{"formula": "ZnSnAs2 (chalcopyrite, calorimetric, 290 K)", "source": "measured", "Debye temperature [K]": 232}
{"formula": "Ni (extrapolated to infinite temperature)", "source": "measured", "Debye temperature [K]": 413}
{"formula": "Ga (fit to specific heat at temperatures near the Debye temperature, calorimetric)", "source": "measured", "Debye temperature [K]": 240}
{"formula": "Mg (fitted to entropy at T, calorimetric, 200 K)", "source": "measured", "Debye temperature [K]": 322}